Experimental results

composition	density (lab-measured) [g/cm³]
ZnCl2 (P21/c, γ, calculated from lattice parameters)	2.98